By experiment, one obtains for H2O (ice, at 273 K) a heat of fusion of 6.01 kJ/mol. Measurements on Ge yield a heat of fusion of 36.8 kJ/mol.